In the laboratory, CaPd(CN)4(H2O)5 (C1-N1, uncertainty about 0.05 A, for C-N) shows a bond length of 1.12 Å. In the laboratory, BaMnO3 (P63mc, α, BaNiO3 type, O(I) site, for Ba-O) shows a bond length of 2.84 Å. In the laboratory, CsTi2Cl7 (P2/c, terminal (unshared) Cl, for Ti-Cl) shows a bond length of 2.26 Å. According to lab measurements, WO3 (P-1, β, triclinic, shortest bond of W(4) site, W(4)-O(10), for W-O, 298 K) has a bond length of 1.738 Å. According to lab measurements, LaMo6S8 (rhombohedral, intracluster d1, longer Mo-Mo bond in Mo6 octahedron, for Mo-Mo) has a bond length of 2.707 Å. According to lab measurements, K0.88Mg2.56Si4O10F2 (1M mica, mean over O and F, octahedral M2 site, for Mg-O) has a bond length of 2.064 Å. According to lab measurements, AgO (P21/c, monoclinic, square planar Ag(III)-O bonds, for Ag-O) has a bond length of 2.03 Å. According to lab measurements, MgSr (Pm-3m, CsCl type, for Mg-Sr) has a bond length of 3.38 Å.